Measured properties

composition, source, refractive index
"NH4NO3 (Pmmn, at 588 nm, orthorhombic, stable -18 to 32 C, least principal value)", lab-measured, 1.4
"KNO3 (at 656 nm, greatest principal value)", lab-measured, 1.5
"LiSc(SO4)2 (at 589 nm, greatest principal value)", lab-measured, 1.6
CdO (at 589 nm), lab-measured, 2.5
"ZnSe (at 600 nm, CVD, Raytheon Raytran)", lab-measured, 2.6
"LiAlSi2O6 (C2/c, at 589 nm, spodumene, least principal value)", lab-measured, 1.7
"K2ZrSi6O15 (P-1, at 589 nm, dalyite, middle principal value)", lab-measured, 1.6
"FeSiO3 (Pbca, at 589 nm, orthoferrosilite, middle principal value)", lab-measured, 1.8
"Ca5(PO4)3F (at 589 nm, apatite, mean of highest and lowest indices)", lab-measured, 1.6
"CdGeAs2 (at 2400 nm, along c)", lab-measured, 3.8
"Al2O3 (R-3c, corundum (ruby), Cr-doped (ruby), in the basal plane)", lab-measured, 1.8
"Na2H2P2O7 (at 589 nm, orthorhombic, middle principal value)", lab-measured, 1.5
"Be3Al2Si6O18 (at 589 nm, beryl, in the basal plane)", lab-measured, 1.6
"S (at 589 nm, native sulfur (biaxial), middle principal value)", lab-measured, 2
"Al2O3 (at 5580 nm, sapphire)", lab-measured, 1.6
"Gd3Sc2Ga3O12 (at 628 nm, garnet)", lab-measured, 2
"SiC (at 589 nm, hexagonal, greatest principal value)", lab-measured, 2.7
"MgSiO3 (at 589 nm, enstatite (orthopyroxene), pure end member, greatest principal value)", lab-measured, 1.7
"SrB6O10(H2O)4 (at 589 nm, tunellite, biaxial crystal)", lab-measured, 1.5
"KMg3F2Si3AlO10 (at 589 nm, fluorine phlogopite, greatest principal value)", lab-measured, 1.5
"InN (P63mc, film, at 1480 nm, wurtzite, n-type, near free-carrier plasma resonance)", lab-measured, 2.1
"Na2ZrO3 (at 589 nm, least principal value)", lab-measured, 1.7
"H2(NH4)Fe(PO4)2 (at 589 nm, greatest principal value)", lab-measured, 1.7
Na2Th(SO4)3(H2O)6 (lower of two listed indices), lab-measured, 1.5